{"formula": "LiCl (extrinsic, low-temperature region, for Li, 303 to 623 K)", "source": "lab-measured", "activation energy of ionic conduction [kJ/mol]": 55}
{"formula": "Li1.16(OH1.84)Cl (on cooling, for Li)", "source": "lab-measured", "activation energy of ionic conduction [kJ/mol]": 58}
{"formula": "Li10.35Ge1.35P1.65S12 (Li10GeP2S12 type, for Li)", "source": "lab-measured", "activation energy of ionic conduction [kJ/mol]": 27}